Laboratory data

[experimental] Ag0.38Pb3.23Sb0.38Te4 (cubic, calculated from X-ray cell): density = 7.91 g/cm³
[experimental] Na3P (hexagonal, 298 K): density = 1.74 g/cm³
[experimental] CdSiAs2 (I-42d, chalcopyrite, X-ray density): density = 5.12 g/cm³
[experimental] Pb5(AsO3)3Cl (P63, finnemanite, calculated from X-ray cell): density = 7.55 g/cm³
[experimental] Fe2O3 (R-3c, hematite, 298 K): density = 5.274 g/cm³
[experimental] CuSe (P63/mmc, klockmannite, natural mineral): density = 5.99 g/cm³
[experimental] LiMnPO4 (lithiophilite): density = 3.34 g/cm³
[experimental] KSc(MoO4)2 (P-3m1): density = 3.21 g/cm³
[experimental] Li2CoGeS4 (orthorhombic, calculated from X-ray cell): density = 2.872 g/cm³
[experimental] ZnAl2O4 (Fd-3m, gahnite (spinel), specific gravity of natural mineral): density = 4.55 g/cm³
[experimental] V2O5 (orthorhombic, 291 K): density = 3.357 g/cm³
[experimental] BaSi2O5(H2O)3 (P21/c, krauskopfite): density = 3.14 g/cm³
[experimental] Si3N4 (ceramic, hot isostatically pressed): density = 3.2 g/cm³
[experimental] Na0.2Sr0.4Zr2(PO4)3 (R-3, ceramic, X-ray density): density = 3.29 g/cm³
[experimental] Be3SiO4(OH)2(H2O) (beryllite): density = 2.2 g/cm³
[experimental] Na2B4O7(H2O)5 (tincalconite, artificial crystals): density = 1.88 g/cm³